Experimental results

[lab-measured] NaAlSi2O6 (powder, jadeite, K0' = 5): bulk modulus = 125 GPa
[lab-measured] KI (Fm-3m, rock salt, from stiffness constants): bulk modulus = 11.73 GPa
[lab-measured] Ag0.9267Mg0.0733 (298 K): bulk modulus = 96.4 GPa
[lab-measured] ZrO2 (cotunnite): bulk modulus = 332 GPa
[lab-measured] NaCl: bulk modulus = 24.32 GPa
[lab-measured] Hg (solid, measurement temperature between 1 and 300 K): bulk modulus = 38.2 GPa
[lab-measured] HoH3 (hcp, pressure derivative fixed at 4): bulk modulus = 87 GPa
[lab-measured] Fe3O4 (powder, magnetite, isothermal, pressure derivative assumed 4): bulk modulus = 183 GPa
[lab-measured] GaN (P63mc, wurtzite): bulk modulus = 203 GPa
[lab-measured] Na2Mg3Al2Si8O22(OH)2 (C2/m, glaucophane): bulk modulus = 96 GPa
[lab-measured] Y (298 K): bulk modulus = 41.2 GPa
[lab-measured] Co: bulk modulus = 182 GPa